Values from experiment

- CaF2 (Fm-3m, fluorite, at 1 MHz): static permittivity (experimental) 6.8
- PbMg0.2333Nb0.4667Ti0.3O3 (constant stress, along poling direction, 298 K): static permittivity (experimental) 7800
- Ba3Mg0.5Zn0.5Ta2O9 (ceramic, microwave frequency, 0.1 wt% SiO2 added): static permittivity (experimental) 27
- Bi12GeO20 (for longitudinal-wave transducer element): static permittivity (experimental) 39
- GaN (constant strain (clamped), along c): static permittivity (experimental) 11
- BaTiO3 (ceramic, tetragonal, poled ceramic, along poling axis, constant stress): static permittivity (experimental) 1700
- Al2O3 (commercial alumina, microwave, about 1 GHz): static permittivity (experimental) 10
- Al2O3 (ceramic, at 1 MHz, 99.99 wt% pure): static permittivity (experimental) 10
- Sr2TiMnO6 (I4/m, ceramic, double perovskite, intrinsic, approximate, grain boundary and electrode contributions excluded): static permittivity (experimental) 98
- S (along c, 298 K): static permittivity (experimental) 4.8
- (Ba0.85Ca0.15)(Ti0.9Zr0.1)O3 (ceramic, poled): static permittivity (experimental) 2890
- BaTiO3 (film, polycrystalline sputtered film): static permittivity (experimental) 330
- KH2PO4 (at 0.98 GHz, along c, 298 K): static permittivity (experimental) 20
- BaNd2Ti5O14 (ceramic, at 5 GHz): static permittivity (experimental) 83
- Pb0.5Ca0.5Zr0.95Ti0.05O3 (ceramic, microwave frequency): static permittivity (experimental) 72
- Se (amorphous, at 3 GHz, 298 K): static permittivity (experimental) 6
- K0.48Na0.48Li0.04Nb0.84Ta0.1Sb0.06O3 (ceramic): static permittivity (experimental) 1520
- PbZr0.965Ti0.035O3 (ceramic, doped with 1 mol% Nb2O5, metastable ferroelectric state): static permittivity (experimental) 315
- Mg2TiO4 (ceramic, microwave frequency): static permittivity (experimental) 14
- TiO2 (film, at 1 kHz, anodized film): static permittivity (experimental) 50
- Ga0.47In0.53As (F-43m, zincblende, 300 K): static permittivity (experimental) 14
- PbTiO3 (at liquid-air temperature): static permittivity (experimental) 60
- Al2O3 (film, approximate, capacitor film): static permittivity (experimental) 8
- K0.475Na0.475Li0.05Nb0.95Bi0.05O3 (ceramic, perovskite, at 1 kHz, pressureless sintered ceramic): static permittivity (experimental) 1380